Measured properties

Task: give the experimental result for Al23O27N5 (ceramic, AlON, at 13 GHz).
Answer: static permittivity 9.52

Q: What static permittivity has been measured for Ba4Sm3.733Nd5.6Ti18O54 (ceramic, at microwave frequencies)?
A: 83.4.

Q: What static permittivity has been measured for La0.46Sr0.54Al0.46Ti0.54O3 (ceramic, microwave frequency, 0.25 wt% B2O3 added)?
A: 35.

Task: give the experimental result for Li2MgTi0.7(MgNb2)0.1O4 (ceramic, microwave frequency).
Answer: static permittivity 16.19

Q: What static permittivity has been measured for Al2O3 (ceramic, substrate of density 3.6 g/cm3, at MHz frequency)?
A: 9.5.

Task: give the experimental result for Li2Ti0.76Mg0.08Nb0.16O3 (ceramic, rock salt superstructure, at microwave frequency).
Answer: static permittivity 21

Task: give the experimental result for Pb(Ti0.48Zr0.52)O3 (ceramic, poled, perpendicular to poling axis, constant stress (free)).
Answer: static permittivity 1180

Task: give the experimental result for Ba4Sm2.6133Nd6.72Ti18O54 (ceramic, microwave frequency).
Answer: static permittivity 82.7

Q: What static permittivity has been measured for Ba5NbTa3O15 (ceramic, microwave frequency)?
A: 31.7.

Task: give the experimental result for BaTiO3 (ceramic, poled, eps33 at constant stress).
Answer: static permittivity 1700

Task: give the experimental result for TlI (orthorhombic, at 10 kHz, 293 K).
Answer: static permittivity 20.7

Q: What static permittivity has been measured for FeCO3 (R-3c, siderite, newer method, natural crystal, in the basal plane)?
A: 7.9.